Laboratory data

In the laboratory, GaAs (acceptor, second of two levels, for Ga vacancy) shows a defect level above the valence band of 0.18 eV. In the laboratory, Si (acceptor ionisation energy, for B) shows a defect level above the valence band of 0.045 eV. According to lab measurements, Ge (acceptor, lower of two levels, for Fe) has a defect level above the valence band of 0.34 eV. In the laboratory, GaAs (simple acceptor, ionization energy, for Cd) shows a defect level above the valence band of 0.03 eV.